Experimental results

By experiment, one obtains for ErNi2B2C (approximate) a superconducting temperature of 11 K. Measurements on Nb0.62Ti0.38 (bcc β, 24 wt% Ti, optimum composition, approximate) yield a superconducting temperature of 9.8 K. By experiment, one obtains for YBa2Cu2.97Mn0.03O6.88 a superconducting temperature of 86.6 K. Measurements on RuSr2Gd1.5Ce0.5Cu2O10 (ceramic, maximum slope, annealed in 62 atm O2, oxygen content 10-delta) yield a superconducting temperature of 39 K. By experiment, one obtains for (V0.933Cr0.067)3Ga (Pm-3n, Cr3Si type) a superconducting temperature of 12.6 K. Measurements on Nb3Rh0.98Co0.02 (Pm-3n, Cr3Si type) yield a superconducting temperature of 2.28 K. Measurements on Al (film, granular film, 300 A thick) yield a superconducting temperature of 1.7 K. Measurements on Be (film, highly disordered metastable film, condensed at liquid helium temperature, annealed between 30 and 60 K) yield a superconducting temperature of 6.5 K. Measurements on PbGa0.4Re0.4Mo6S8 (R-3, Chevrel phase) yield a superconducting temperature of 14.4 K. By experiment, one obtains for HfNbTaTiV (Im-3m, bcc) a superconducting temperature of 4.37 K. Measurements on YBa2Cu3O7 (film, melt-processed thick film on YSZ, optimized precursor powder) yield a superconducting temperature of 91.5 K. Measurements on Al2Ge2U (Pm-3m, L1_2 (Cu3Au type)) yield a superconducting temperature of 1.6 K. By experiment, one obtains for Tl2Ba2Ca2Cu3O10 (film, Tl-2223, sputtered precursor, thallinated, on MgO, SrTiO3 or CeO2/sapphire) a superconducting temperature of 115 K. By experiment, one obtains for TbMo6S8 (R-3, Chevrel phase, rhombohedral) a superconducting temperature of 1.7 K. Measurements on GaLa3 (Pm-3m, AuCu3 type) yield a superconducting temperature of 5.84 K. By experiment, one obtains for Mo4P3 a superconducting temperature of 3 K.